{"formula": "C (graphite, catalyst support)", "source": "measured", "work function [eV]": 4.8}
{"formula": "W ((114) face)", "source": "measured", "work function [eV]": 4.4}
{"formula": "Cr (approximate)", "source": "measured", "work function [eV]": 4.5}
{"formula": "Nd (film, polycrystalline)", "source": "measured", "work function [eV]": 3.2}
{"formula": "Sr", "source": "measured", "work function [eV]": 2.8}
{"formula": "ZnO ((10-10) face, cleaved at 290 K and annealed to 750 K)", "source": "measured", "work function [eV]": 4.5}
{"formula": "Lu", "source": "measured", "work function [eV]": 3.1}
{"formula": "Pb (measured in UHV)", "source": "measured", "work function [eV]": 4.2}
{"formula": "Pt ((111) face, clean surface before Cu deposition)", "source": "measured", "work function [eV]": 5.5}
{"formula": "PrB6 (apparent (Richardson) work function)", "source": "measured", "work function [eV]": 3.5}
{"formula": "C (graphite)", "source": "measured", "work function [eV]": 4.7}
{"formula": "NiO (film, e-beam evaporated, as deposited on n-Si)", "source": "measured", "work function [eV]": 4.5}
{"formula": "W ((110) face, apparent Richardson work function, low-temperature region, 1400 to 1850 K)", "source": "measured", "work function [eV]": 5.1}
{"formula": "Ge", "source": "measured", "work function [eV]": 4.5}
{"formula": "C (graphite, highly oriented pyrolytic graphite, saturated calomel electrode reference)", "source": "measured", "work function [eV]": 4.5}
{"formula": "Rb (approximate)", "source": "measured", "work function [eV]": 2.1}
{"formula": "Te", "source": "measured", "work function [eV]": 4.7}
{"formula": "Ir", "source": "measured", "work function [eV]": 5.3}
{"formula": "NiO ((100) face, polished and annealed)", "source": "measured", "work function [eV]": 4.7}
{"formula": "Ru (hcp)", "source": "measured", "work function [eV]": 4.7}
{"formula": "Co (polycrystal, preferred literature value)", "source": "measured", "work function [eV]": 4.7}
{"formula": "Al ((111) face, fcc)", "source": "measured", "work function [eV]": 4.2}
{"formula": "Nb (mean of several measurements)", "source": "measured", "work function [eV]": 4}
{"formula": "TiN", "source": "measured", "work function [eV]": 5.3}